YNiGe3 is a metal, with no band gap. Nb4NiSi is a metal, with no band gap.